Values from experiment

Li0.5Fe2.5O4 (spinel, along [100]) was studied experimentally, and its saturation magnetostriction equals -26 10⁻⁶.
As measured, Fe72Cr10Si8B10 (amorphous, melt-quenched ribbon, 298 K) is found to have a saturation magnetostriction of 6.2 10⁻⁶.
As measured, Fe0.229Ni0.771 (slowly cooled, ordered, along [100], 298 K) is found to have a saturation magnetostriction of 13 10⁻⁶.
As measured, Sm3Fe5O12 (Ia-3d, garnet, along [100], 196 K) is found to have a saturation magnetostriction of 49 10⁻⁶.
As measured, Fe (α, along [100], 4.2 K) is found to have a saturation magnetostriction of 26 10⁻⁶.
As measured, Mg0.1Cu0.9Fe2O4 (ceramic) is found to have a saturation magnetostriction of -20 10⁻⁶.
(CoO)0.44(Fe2O3)0.56 (polycrystal, 298 K) was studied experimentally, and its saturation magnetostriction equals -110 10⁻⁶.
Fe0.5Co0.5 (along [100]) was studied experimentally, and its saturation magnetostriction equals 150 10⁻⁶.
As measured, Y2Co17 (polycrystal, value is 3/2 lambda_s, not lambda_s, 298 K) is found to have a saturation magnetostriction of 120 10⁻⁶.
Eu3Fe5O12 (Ia-3d, garnet, along [100], 196 K) was studied experimentally, and its saturation magnetostriction equals 51 10⁻⁶.
As measured, Gd3Fe5O12 (garnet, along [111], 298 K) is found to have a saturation magnetostriction of -3.1 10⁻⁶.
As measured, Ni (along [100], 298 K) is found to have a saturation magnetostriction of -50.8 10⁻⁶.
Mn0.95Fe2.05O4 (spinel, along [100], 298 K) was studied experimentally, and its saturation magnetostriction equals -22 10⁻⁶.
Fe0.802Al0.198 (polycrystal, untextured, slowly cooled from 750 C, 298 K) was studied experimentally, and its saturation magnetostriction equals 23.5 10⁻⁶.
CoFe2O4 (along [111], 298 K) was studied experimentally, and its saturation magnetostriction equals 130 10⁻⁶.
Fe (bcc, along [100]) was studied experimentally, and its saturation magnetostriction equals 25 10⁻⁶.